Values from experiment

- Al0.5Dy3(Si0.50Al0.50)S7 (hexagonal, X-ray density): density (measured) 5.232 g/cm³
- Ba2Co2Fe12O22 (ferroxplana): density (measured) 5.4 g/cm³